Laboratory data

| compound | thermal conductivity [W/(m K)], experimental |
|---|---|
| Al2O3 (ceramic, alumina, 1000 K) | 7 |
| W (800 K) | 125 |
| MgO (ceramic, 1273 K) | 7.1 |
| Cr (1200 K) | 61.542 |
| Cu (annealed, 333.15 K) | 378 |
| Ag0.597Pd0.403 | 50 |
| Y2O3 (ceramic, 773 K) | 8 |
| Yb2Zr2O7 (1273 K) | 1.8 |